Measured properties

When Si ((100) face) is measured, the ionisation energy is 5.1 eV.

Researchers measured ZnO (n-type, depends on adsorbed gases) and found that its ionisation energy is 6.8 eV.

Researchers measured GaAs ((110) face, 1x1 surface) and found that its ionisation energy is 5.5 eV.

When GaAs (film, (001) face, c(4x4) reconstruction, Fermi level 0.73 eV above valence band) is measured, the ionisation energy is 5.6 eV.

Researchers measured GaAs ((100) face, c(4x4) reconstruction) and found that its ionisation energy is 5.3 eV.

Researchers measured InSb ((110) face) and found that its ionisation energy is 4.8 eV.

When Na3Sb (film, effective photoemission threshold of photocathode) is measured, the ionisation energy is 3.1 eV.

Researchers measured ZnSe (approximate value) and found that its ionisation energy is 6.7 eV.

Researchers measured InP ((110) face) and found that its ionisation energy is 5.7 eV.

When MgO (373 K) is measured, the ionisation energy is 9 eV.

When InAs ((110) face, 2.5e+15 carriers per cm³, 300 K) is measured, the ionisation energy is 5.3 eV.

When C (diamond, photoelectric threshold, 298 K) is measured, the ionisation energy is 6 eV.